[experimental] NaCa2Al5Si5O20(H2O)6 (at 589 nm, thomsonite, natural, Old Kilpatrick, near-ideal composition, middle principal value): refractive index = 1.531
[experimental] Cs2LiYCl6 (at 305 nm): refractive index = 1.81
[experimental] Cu2O (Pn-3m, at 589 nm, cuprite): refractive index = 2.848
[experimental] ZnSe (at 5000 nm, CVD, Raytheon Raytran): refractive index = 2.429
[experimental] Ge (at 2200 nm): refractive index = 4.09
[experimental] Sb (film, at 1500 nm, evaporated): refractive index = 4.5
[experimental] LiI (at 475 nm, Eu-doped): refractive index = 1.96
[experimental] Ca(VO)Si4O10(H2O)4 (at 589 nm, cavansite, orthorhombic): refractive index = 1.544
[experimental] BaF2 (film, at 1000 nm): refractive index = 1.47
[experimental] NiSO4(H2O)7 (at 486 nm, orthorhombic, least principal value): refractive index = 1.4729
[experimental] CaMnSi2O6 (at 589 nm, johannsenite, greatest principal value): refractive index = 1.729
[experimental] Sc2SiO5 (C2/c, monoclinic C2/c, middle principal value): refractive index = 1.84
[experimental] CuInS2 (at 10000 nm, along c): refractive index = 2.5225
[experimental] Se (at 10600 nm, trigonal (point group 32), in the basal plane, 296 K): refractive index = 2.64
[experimental] Ge (Fd-3m, at 1300 nm, diamond, 300 K): refractive index = 4.3
[experimental] KAl3Si3O10(OH)2 (at 670 nm, muscovite, least principal value): refractive index = 1.5566
[experimental] Ca(NO3)2(H2O)4 (P21/c, at 589 nm, monoclinic, least principal value): refractive index = 1.465
[experimental] PbCO3 (at 589 nm, cerussite, greatest principal value): refractive index = 2.07
[experimental] FeSO4(H2O) (at 589 nm, szomolnokite, least principal value): refractive index = 1.591
[experimental] UO3(MoO3)2(H2O)4 (at 589 nm, iriginite, approximate, middle principal value): refractive index = 1.82
[experimental] As24S38Se38 (amorphous, at 1600 nm): refractive index = 2.45
[experimental] KAlSi3O8 (C2/m, at 589 nm, orthoclase, natural gem with ilmenite and hematite exsolutions, middle principal value): refractive index = 1.525
[experimental] LiNbO3 (at 633 nm, trigonal 3m, along c): refractive index = 2.2
[experimental] Ni(ClO4)2(NH3)6 (at 589 nm): refractive index = 1.437